Experiment gives GaAs (1e+19 carriers per cm³, heavily Se-doped n-type, 300 K) an electron mass of 0.12 m_e.

Experiment gives SiC (3C, transverse) an electron mass of 0.247 m_e.

Experiment gives GaN (hexagonal) an electron mass of 0.19 m_e.

Experiments find that PbTe (n-type, band edge, L-point ellipsoid, longitudinal, 1.2 to 4.2 K) has an electron mass of 0.24 m_e.

Experiment gives Si (averaged mass of a single valley) an electron mass of 0.32 m_e.

Experiments find that InGaZnO4 (degenerate n-type, single-crystal film) has an electron mass of 0.32 m_e.

Experiments find that GaAs (5e+17 carriers per cm³, optical mass, n-type) has an electron mass of 0.079 m_e.

Experiments find that SiC (P63mc, film, 2e+14 carriers per cm³, 4H, n-type epitaxial layer, along M-L) has an electron mass of 0.33 m_e.

Experiment gives AgBr (bare band mass, polaron enhancement excluded) an electron mass of 0.24 m_e.

Experiments find that CdS (P63mc, wurtzite, along c) has an electron mass of 0.18 m_e.

Experiments find that Si (in-plane mass relevant to MOS inversion layer) has an electron mass of 0.19 m_e.

Experiment gives CdSe (P63mc, wurtzite, average over directions, In-doped n-type, carrier density about 1E19 cm-3, 298 K) an electron mass of 0.125 m_e.